Values from experiment

Experiment gives U a work function of 3.6 eV.

Experiments find that W ((025) face) has a work function of 4.55 eV.

Experiment gives Fe (outgassed surface) a work function of 4.72 eV.

Experiments find that Pb (average of many determinations) has a work function of 4 eV.

Experiment gives Mg a work function of 3.61 eV.

Experiments find that Ag (measured in UHV) has a work function of 4.41 eV.

Experiment gives W ((116) face) a work function of 4.36 eV.

Experiments find that Ni (film, after annealing at 373 K) has a work function of 5.28 eV.